Values from experiment

TiS2 (P-3m1, CdI2 type) | experimental | unit cell a = 3.405 Å
Br2 (solid, footnoted temperature not shown) | experimental | unit cell a = 4.49 Å, b = 6.68 Å, c = 8.74 Å
HoMn0.6Cr0.4O3 (orthorhombic GdFeO3 type, high-pressure synthesised phase) | experimental | unit cell a = 5.26 Å, b = 5.67 Å, c = 7.45 Å
Ni12P5 (I4/m, Ni12P5 type, LT, annealed at 850 °C, in Ni-P-Sn multiphase sample) | experimental | unit cell a = 8.646 Å